compound	density (measured) [g/cm³]
NH4NO2 (solid, printed as specific gravity, 293 K)	1.7